Laboratory data

compound, source, static permittivity
"LiNbO3 (unclamped, congruent, 2.5 mol% ZrO2, along a, 298 K)", measured, 80
"PbZr0.25Ti0.75O3 (film, (111)-textured sputtered film on Pt/Si, along [111])", measured, 300
"BaTiO3 (clamped, at 250 MHz, in the basal plane, 298 K)", measured, 2300
"BaTi4O9 (ceramic, microwave frequency, with about 4 wt% crystalline sintering additive)", measured, 37.2
"CdS (hexagonal, clamped, along c)", measured, 9.53